Reported measurements

composition, source, thermal conductivity [W/(m K)]
"Cu0.951Zn0.049 (polycrystal, α (fcc), nominal composition, converted from wt% Zn)", measured, 243
V (273 to 373 K), measured, 30.962
ZnGeAs2, measured, 12.5
Ru (300 K), measured, 116
Gd2O3 (1273 K), measured, 2.1
TbCoO3 (873 K), measured, 1.6
AgInSe2 (298 K), measured, 3
"U (α (orthorhombic), 293 K)", measured, 25.1
KCl (300 K), measured, 6
SiC (298 K), measured, 502
"Ti (commercial purity, 673 K)", measured, 17.17
VB2 (hexagonal), measured, 57.1